Values from experiment

Fe0.866Ni0.134 (γ, 0.03 wt% C, for Ni, 1373 to 1723 K) by measurement -> activation energy of diffusion 67 kcal/mol
Pb (for Tl, 479 to 596 K) by measurement -> activation energy of diffusion 24 kcal/mol
Ta (polycrystal, for O, 313 to 433 K) by measurement -> activation energy of diffusion 25 kcal/mol
Au0.525Cd0.475 (Pm-3m, B2, for Au, 623 to 873 K) by measurement -> activation energy of diffusion 28 kcal/mol
SiO2 (amorphous, oxygen gas diffusion, for O, 1073 to 1323 K) by measurement -> activation energy of diffusion 27 kcal/mol
Fe (Im-3m, α, Arrhenius fit to combined anelastic and conventional data, for C, 273 to 1138 K) by measurement -> activation energy of diffusion 21 kcal/mol
Cr0.819Ni0.181 (for Cr, 1423 to 1688 K) by measurement -> activation energy of diffusion 62 kcal/mol
Yb (polycrystal, γ, for Yb, 998 to 1083 K) by measurement -> activation energy of diffusion 29 kcal/mol
Eu (polycrystal, for Eu, 771 to 1074 K) by measurement -> activation energy of diffusion 34 kcal/mol
MgO (for O, 1573 to 2023 K) by measurement -> activation energy of diffusion 62 kcal/mol
Ag0.5Au0.5 (for Ag, 973 to 1273 K) by measurement -> activation energy of diffusion 45 kcal/mol
Cu (polycrystal, for Zn, 1073 to 1313 K) by measurement -> activation energy of diffusion 45 kcal/mol
Pb0.497Tl0.503 (polycrystal, for Tl, 479 to 596 K) by measurement -> activation energy of diffusion 23 kcal/mol
Zr (polycrystal, β, for P, 1223 to 1473 K) by measurement -> activation energy of diffusion 33 kcal/mol
Zr0.95Mo0.05 (polycrystal, for Zr, 1473 to 1773 K) by measurement -> activation energy of diffusion 42 kcal/mol
Nb0.07U0.93 (interdiffusion, for Nb-U, 966 to 1298 K) by measurement -> activation energy of diffusion 30 kcal/mol
Ni0.524Ga0.476 (polycrystal, for Ga, 1083 to 1384 K) by measurement -> activation energy of diffusion 37 kcal/mol
Au0.495Cd0.505 (for Cd, 713 to 823 K) by measurement -> activation energy of diffusion 27 kcal/mol
Nb0.3Ta0.7 (chemical interdiffusion, for Nb, 2273 to 2653 K) by measurement -> activation energy of diffusion 94 kcal/mol
Ni0.737Sb0.263 (polycrystal, for Ni, 873 to 1273 K) by measurement -> activation energy of diffusion 16 kcal/mol
Si (diamond cubic, for Si) by measurement -> activation energy of diffusion 116 kcal/mol
Co0.043Ni0.957 (polycrystal, contains 0.1-0.2% Mg, for Ni, 1483 to 1643 K) by measurement -> activation energy of diffusion 68 kcal/mol
Al (polycrystal, for Tl, 733 to 863 K) by measurement -> activation energy of diffusion 36 kcal/mol
Al0.972Zn0.028 (polycrystal, for Zn, 613 to 893 K) by measurement -> activation energy of diffusion 28 kcal/mol
Al0.9827Zn0.0173 (polycrystal, for Zn, 613 to 893 K) by measurement -> activation energy of diffusion 28 kcal/mol
SiO2 (amorphous, glass, for N2) by measurement -> activation energy of diffusion 26 kcal/mol
Ni0.931Mo0.069 (for Ni) by measurement -> activation energy of diffusion 69 kcal/mol
Mo (polycrystal, for Mo, 1873 to 2473 K) by measurement -> activation energy of diffusion 101 kcal/mol
Nb0.08Ni0.92 (polycrystal, for Ni, 1303 to 1503 K) by measurement -> activation energy of diffusion 62 kcal/mol
Ag0.935Cd0.065 (for Cd, 844 to 1195 K) by measurement -> activation energy of diffusion 40 kcal/mol
Hf (α, contains 2.1% Zr, for Hf, along c, 1493 to 1883 K) by measurement -> activation energy of diffusion 88 kcal/mol
Al (for Zn, 600 to 648 K) by measurement -> activation energy of diffusion 31 kcal/mol